Measured properties

composition & method & defect level below the conduction band [meV] \\
\hline
GaN (donor, Si on Ga site, approximate, for Si) & experiment & 30 \\
GaN (film, donor, O assignment from binding energy, for O) & experiment & 33 \\
GaN (donor, Si-doped samples, approximate, for Si) & experiment & 20 \\
GaAs (donor, on Ga site, for C) & experiment & 5.9 \\
SiC (P63mc, 6H, donor, h site (C site), for N) & experiment & 81 \\
GaP (deep donor, P site, for O) & experiment & 898 \\
CuInTe2 (donor, tentative assignment, n-type In-annealed sample, compensated, for In on Cu antisite, 150 to 300 K) & experiment & 58 \\
ZnSe (donor, approximate value, for Cl) & experiment & 28 \\
ZnSe (donor, for Cl) & experiment & 27 \\
Si (double donor, 0/+, isolated tetrahedral, 1s(A1) ground state, for Se) & experiment & 307 \\
Ge (donor, valley-orbit split excited 1s(T2) state, for Sb) & experiment & 10 \\
CdS (donor, S site, for I) & experiment & 34 \\